Values from experiment

According to lab measurements, Mg2Si2O6 (enstatite, P21/c, synthetic) has a unit cell of a = 9.61 Å, b = 8.81 Å, c = 5.17 Å.
According to lab measurements, SrSeO4 (monazite type) has a unit cell of a = 7.1 Å, b = 7.34 Å, c = 6.87 Å.
According to lab measurements, CoFe2O4 (Fd-3m, powder, spinel, fine-grained, crystallites about 60 nm) has a unit cell of a = 8.39 Å.
In the laboratory, Ni3Al (Pm-3m, L12) shows a unit cell of a = 3.57 Å.
In the laboratory, Na2Ga2SnSSe5 (orthorhombic) shows a unit cell of a = 13.26 Å, b = 23.94 Å, c = 7.51 Å.
According to lab measurements, Zn(NH3)6I2 (J1_1 (K2PtCl6 type)) has a unit cell of a = 10.98 Å.
According to lab measurements, NbC0.70 (Fm-3m, B1 (NaCl)) has a unit cell of a = 4.42 Å.
In the laboratory, Bi2Se3 (R-3m, tetradymite type) shows a unit cell of a = 4.14 Å, c = 28.6 Å.
According to lab measurements, Al2(PO4)(VO4)(H2O)8 (schoderite, monoclinic, alternative smaller cell) has a unit cell of a = 11.4 Å, b = 15.8 Å, c = 9.2 Å.
In the laboratory, CoMnSn (P63/mmc, powder, Ni2In type, 80 K) shows a unit cell of a = 4.25 Å, c = 5.34 Å.
According to lab measurements, Eu3SiO5 (tetragonal) has a unit cell of c = 10.76 Å.
In the laboratory, Bi1.54Zn0.83Nb1.54O7 (Fd-3m, pyrochlore) shows a unit cell of a = 10.56 Å.
In the laboratory, HgAl2S4 (tetragonal, chalcopyrite type) shows a unit cell of c = 10.19 Å.
According to lab measurements, Mg0.8Fe2O3.3F0.7 (Fd-3m, ceramic, spinel) has a unit cell of a = 8.37 Å.
According to lab measurements, K3C60 (fcc) has a unit cell of a = 14.25 Å.
In the laboratory, NbC0.98 shows a unit cell of a = 4.47 Å.